Measured properties

Na2SO4 by measurement -> melting point 1175 K
MgO (ceramic, 97% MgO, 1.2% SiO2) by measurement -> melting point 2978 K